ZrV2O7 has a gap of 2.05 eV. ZrI2 is characterized by a gap of 0.1 eV. CuZr2 is a metal (Eg = 0 eV). ZrZn2 has no gap: it is a metal. What is the gap of ZrTe3? It has none, as it is a metal. ZrSe2 (Eg = 1.2 eV) is a semiconductor.